By experiment, one obtains for Na3B5O8(OH)2(H2O) a unit cell of a = 8.8 Å, b = 18.37 Å, c = 10.92 Å.
By experiment, one obtains for Yb2Ge2O7 (F type) a unit cell of a = 9.81 Å.